Experimental results

composition, source, solid solubility [per cm³]
"Si (doped with 1e20 P atoms/cm3, for Co, 973 K)", lab-measured, 2e+15
"Ge (maximum, for Sn)", lab-measured, 5e+20
"Si (approximate, over normal diffusion temperatures, for As, 1173 to 1473 K)", lab-measured, 2e+21
Si (for Fe), lab-measured, 3e+16